- Au (for Au, 603 to 866 K): activation energy of diffusion (experimental) 165 kJ/mol
- Cu0.528Zn0.472 (polycrystal, β, disordered, for Ag, 743 to 973 K): activation energy of diffusion (experimental) 91.7 kJ/mol
- Ni (chemical diffusion, dilute solute, for C, 873 to 1673 K): activation energy of diffusion (experimental) 137.3 kJ/mol
- Cu (for Cu, 958 to 1335 K): activation energy of diffusion (experimental) 197.99 kJ/mol
- U (γ, bcc, for U, 1073 to 1323 K): activation energy of diffusion (experimental) 115.1 kJ/mol
- Y3Fe5O12 (for O, 1073 to 1373 K): activation energy of diffusion (experimental) 321.7 kJ/mol
- Ag0.92Au0.08 (198Au tracer, for Au, 991 to 1213 K): activation energy of diffusion (experimental) 202.2 kJ/mol
- TiO2 (P42/mnm, rutile, undoped, about 5 kPa oxygen, for O, along c): activation energy of diffusion (experimental) 251 kJ/mol